Reported measurements

| formula | melting point [°C], measured |
|---|---|
| CuI | 587 |
| Ni | 1452 |
| Te (trigonal, approximate) | 450 |
| Tc | 2171 |